Experimental results

ZnS (at 10600 nm, hexagonal (alpha-ZnS)) was studied experimentally, and its refractive index equals 2.2. (CdSO4)3(H2O)8 (at 589 nm, monoclinic, 298 K) was studied experimentally, and its refractive index equals 1.565. MgSO4(H2O)7 (at 590 nm, epsom salt, least principal value) was studied experimentally, and its refractive index equals 1.433. As measured, Rb2SeO4 (at 656 nm, orthorhombic, least principal value) is found to have a refractive index of 1.5487. As measured, K2GeF6 (at 589 nm, hexagonal, in the basal plane) is found to have a refractive index of 1.383. Se (at 1060 nm, γ, hexagonal, along c, 296 K) was studied experimentally, and its refractive index equals 3.608. Ca2Al2V(SiO4)(Si2O7)O(OH) (P21/m, at 589 nm, mukhinite, middle principal value) was studied experimentally, and its refractive index equals 1.733. Sr2CoSi2O7 (at 589 nm, middle principal value) was studied experimentally, and its refractive index equals 1.6487. As measured, NaKMnSi4O10 (P-1, manaksite, white light, least principal value) is found to have a refractive index of 1.54. SrTiO3 (at 486.1 nm, cubic) was studied experimentally, and its refractive index equals 2.488. As measured, KAlSi2O6 (at 589 nm, leucite, average over natural samples, in the basal plane) is found to have a refractive index of 1.51. As measured, SrCe(CO3)2(OH)(H2O) (Pnma, at 589 nm, ancylite, greatest principal value) is found to have a refractive index of 1.735. As measured, Ca2Fe2Si5O14(OH) (P-1, at 589 nm, babingtonite, greatest principal value) is found to have a refractive index of 1.753. As measured, Cu (at 1000 nm) is found to have a refractive index of 0.147. CsBr (at 632.8 nm) was studied experimentally, and its refractive index equals 1.694. Mn9Al2Si8O24(OH)8 (P-1, at 589 nm, akatoreite, greatest principal value) was studied experimentally, and its refractive index equals 1.72.